{"formula": "Al2O3 (ceramic, 99% Al2O3, 293 to 373 K)", "source": "measured", "linear thermal expansion coefficient [10⁻⁶/K]": 6}
{"formula": "LaCO3F (powder, bastnäsite, along a, 298 K)", "source": "measured", "linear thermal expansion coefficient [10⁻⁶/K]": 17}
{"formula": "ZrC0.65 (298 to 1273 K)", "source": "measured", "linear thermal expansion coefficient [10⁻⁶/K]": 7.4}
{"formula": "LiLuF4 (along c, 300 K)", "source": "measured", "linear thermal expansion coefficient [10⁻⁶/K]": 11}
{"formula": "Zn (in the basal plane, 300 K)", "source": "measured", "linear thermal expansion coefficient [10⁻⁶/K]": 13}
{"formula": "Hf (293 to 473 K)", "source": "measured", "linear thermal expansion coefficient [10⁻⁶/K]": 5.2}
{"formula": "Fe (Im-3m, α, bcc, 293 K)", "source": "measured", "linear thermal expansion coefficient [10⁻⁶/K]": 12}
{"formula": "Nb0.99Zr0.01 (well-annealed alloy, provisional values, 1400 K)", "source": "measured", "linear thermal expansion coefficient [10⁻⁶/K]": 8.7}
{"formula": "Si3N4 (amorphous, film)", "source": "measured", "linear thermal expansion coefficient [10⁻⁶/K]": 3}
{"formula": "Mo (bcc, 273 to 373 K)", "source": "measured", "linear thermal expansion coefficient [10⁻⁶/K]": 5.1}
{"formula": "Be (polycrystal, 1473 K)", "source": "measured", "linear thermal expansion coefficient [10⁻⁶/K]": 24}
{"formula": "Zn (polycrystal, textured rolled sheet, 2.27 mm thick, along transverse direction, 303 to 323 K)", "source": "measured", "linear thermal expansion coefficient [10⁻⁶/K]": 19}
{"formula": "Ni (Fm-3m, fcc, 273 to 373 K)", "source": "measured", "linear thermal expansion coefficient [10⁻⁶/K]": 13}
{"formula": "Mg2Al4Si5O18 (polycrystal, cordierite, hexagonal cell, crystallised from glass at 1000 C, 2 h, 295 to 1073 K)", "source": "measured", "linear thermal expansion coefficient [10⁻⁶/K]": 1.2}
{"formula": "GaAs (300 K)", "source": "measured", "linear thermal expansion coefficient [10⁻⁶/K]": 5.8}
{"formula": "Si (298 to 673 K)", "source": "measured", "linear thermal expansion coefficient [10⁻⁶/K]": 3.4}
{"formula": "CaWO4 (I41/a, powder, scheelite, in the basal plane, 620 K)", "source": "measured", "linear thermal expansion coefficient [10⁻⁶/K]": 13}
{"formula": "BaThO3 (mean coefficient, undoped)", "source": "measured", "linear thermal expansion coefficient [10⁻⁶/K]": 11}
{"formula": "Al2O3 (rhombohedral)", "source": "measured", "linear thermal expansion coefficient [10⁻⁶/K]": 7}
{"formula": "UO2 (ceramic)", "source": "measured", "linear thermal expansion coefficient [10⁻⁶/K]": 10}
{"formula": "Al2SiO5 (P-1, kyanite, principal strain component, triclinic crystal, along principal axis 15 deg from c, 298 to 1073 K)", "source": "measured", "linear thermal expansion coefficient [10⁻⁶/K]": 11}
{"formula": "LiB3O5 (powder, orthorhombic, along c, 323 K)", "source": "measured", "linear thermal expansion coefficient [10⁻⁶/K]": -88}
{"formula": "Au (film, electrodeposited, conventional bath, 373 K)", "source": "measured", "linear thermal expansion coefficient [10⁻⁶/K]": 14}
{"formula": "Al2O3 (polycrystal, α, 273 to 800 K)", "source": "measured", "linear thermal expansion coefficient [10⁻⁶/K]": 7.5}
{"formula": "U (α, along b, 293 to 773 K)", "source": "measured", "linear thermal expansion coefficient [10⁻⁶/K]": -6.3}
{"formula": "SiC (beta, 293 K)", "source": "measured", "linear thermal expansion coefficient [10⁻⁶/K]": 3.3}
{"formula": "U (β, along a, 935 to 1045 K)", "source": "measured", "linear thermal expansion coefficient [10⁻⁶/K]": 23}
{"formula": "NaClO3 (493 K)", "source": "measured", "linear thermal expansion coefficient [10⁻⁶/K]": 59}
{"formula": "Al6Si2O13 (ceramic, mullite, 298 to 773 K)", "source": "measured", "linear thermal expansion coefficient [10⁻⁶/K]": 4.6}
{"formula": "Al2O3 (ceramic, density 3.60 g/cm3, not fully dense, 298 to 423 K)", "source": "measured", "linear thermal expansion coefficient [10⁻⁶/K]": 6.7}
{"formula": "K2SO4 (along c, 273 K)", "source": "measured", "linear thermal expansion coefficient [10⁻⁶/K]": 36}
{"formula": "Co (P63/mmc, hcp, in the basal plane, 298 K)", "source": "measured", "linear thermal expansion coefficient [10⁻⁶/K]": 13}